Osmium tetraphosphide (OsP4)'s band gap is around 0.4 eV. LaOs4As12 has no band gap: it is a metal. TiOsP has a band gap of 0 eV. It is a metal. CsOs2O6 is metallic, so its band gap is 0 eV.